Laboratory data

CuGaSe2 (I-42d, chalcopyrite) was studied experimentally, and its Debye temperature equals 280 K.

Er3Al5O12 was studied experimentally, and its Debye temperature equals 630 K.

As measured, K (low-temperature value, T < theta/100, calorimetric) is found to have a Debye temperature of 89 K.

As measured, Ge38Sb8I8 (powder, inverse clathrate, diffraction) is found to have a Debye temperature of 185 K.

As measured, Cu3Au (Pm-3m, ordered L1_2, calorimetric) is found to have a Debye temperature of 285 K.

As2O3 (from measurements near half the Debye temperature) was studied experimentally, and its Debye temperature equals 140 K.

As measured, Zn (hcp, 0 K) is found to have a Debye temperature of 316 K.

As measured, UO2 (diffraction) is found to have a Debye temperature of 377 K.

As measured, In is found to have a Debye temperature of 108 K.

LaIn3 (Pm-3m, AuCu3 type, fit to heat capacity over 7-300 K, calorimetric) was studied experimentally, and its Debye temperature equals 170 K.

As measured, Fe0.9915Co0.0085 (minor C, Si, Mn, 0.27% Ni impurities, elastic, 298 K) is found to have a Debye temperature of 469 K.

As measured, Co (chosen to fit specific heat at 100-300 K, calorimetric, 100 to 300 K) is found to have a Debye temperature of 385 K.

As measured, NaCl (low-temperature value) is found to have a Debye temperature of 310 K.

As measured, Ag (calculated from measured single-crystal elastic constants, elastic) is found to have a Debye temperature of 212 K.

Bi2S2.91Cl0.09 (polycrystal, orthorhombic, from sound velocities, >90% dense, elastic, 298 K) was studied experimentally, and its Debye temperature equals 193 K.

As measured, C (diamond, natural diamond, extrapolated to 0 K, calorimetric) is found to have a Debye temperature of 2246 K.

As measured, Rh (from specific heat at T near half the Debye temperature, calorimetric) is found to have a Debye temperature of 350 K.

As measured, Pb0.98Mn0.02Te (elastic) is found to have a Debye temperature of 159 K.

As measured, Pb (from Debye-Waller factor, anharmonic terms fitted separately, diffraction) is found to have a Debye temperature of 83 K.

Nb0.4Zr0.4B2 (P6/mmm, polycrystal, AlB2 type, arc-melted, not annealed, calorimetric) was studied experimentally, and its Debye temperature equals 850 K.

As measured, MnO (Fm-3m, rock salt, from elastic constants, Hill average, elastic, 280 K) is found to have a Debye temperature of 536.8 K.

As measured, ZnS (from elastic constants extrapolated to 0 K, elastic) is found to have a Debye temperature of 336 K.

Hg (solid, fit where heat capacity is half the Dulong-Petit value, calorimetric) was studied experimentally, and its Debye temperature equals 100 K.

As measured, Mg2SiO4 (elastic, 1000 K) is found to have a Debye temperature of 718 K.

As measured, Al (elastic, 300 K) is found to have a Debye temperature of 406 K.

La0.7Sr0.3MnO3 (calorimetric) was studied experimentally, and its Debye temperature equals 450 K.

Tl (fitted from about one third of Debye temperature up to it, resistivity) was studied experimentally, and its Debye temperature equals 140 K.

Ag (Fm-3m, fcc, calorimetric, 298 K) was studied experimentally, and its Debye temperature equals 221 K.

Cl2 (solid, from specific heat at T near half the Debye temperature, calorimetric) was studied experimentally, and its Debye temperature equals 115 K.

As measured, Mg (P63/mmc, hcp, from specific heat between θ/2 and θ, calorimetric) is found to have a Debye temperature of 330 K.

C (Fd-3m, diamond, from data near half the Debye temperature, calorimetric) was studied experimentally, and its Debye temperature equals 2200 K.

As measured, Nb3Sn (elastic, 200 K) is found to have a Debye temperature of 305 K.